Measured properties

Measurements on U (polycrystal, α, cast, 298 K) yield a Young's modulus of 203 GPa.
By experiment, one obtains for Cr2AlC (211 MAX phase) a Young's modulus of 288 GPa.
By experiment, one obtains for C (diamond) a Young's modulus of 1040 GPa.
Measurements on Fe80B15Si5 (amorphous, approximate value) yield a Young's modulus of 150 GPa.